Experimental results

By experiment, one obtains for MgF2 a band gap of 12.2 eV. By experiment, one obtains for CuIn0.76Ga0.24Se2 (film) a band gap of 1.14 eV. Measurements on ZnO0.5S0.5 (film, films by pulsed laser deposition and ALD) yield a band gap of 2.6 eV. By experiment, one obtains for AlSb (linear extrapolation to 0 K, 0 K) a band gap of 1.6 eV. By experiment, one obtains for FePS (P21/c, ceramic, arsenopyrite type, thermal gap, from resistivity above 500 K, resistivity vs temperature) a band gap of 0.25 eV. Measurements on GaN (wurtzite, direct) yield a band gap of 3.5 eV. Measurements on GeS (orthorhombic distorted rocksalt) yield a band gap of 1.7 eV. By experiment, one obtains for C (Fd-3m, film, diamond, microcrystalline CVD film, approximate) a band gap of 5.5 eV.